Values from experiment

In the laboratory, SiO2 (amorphous, bulk value) shows a static permittivity of 3.7. According to lab measurements, SiO2 (quartz (point group 32), in the basal plane) has a static permittivity of 4.58. In the laboratory, ZrSiO4 (723 K) shows a static permittivity of 8.51. According to lab measurements, CdSe (P63mc, wurtzite, in the basal plane) has a static permittivity of 8.75.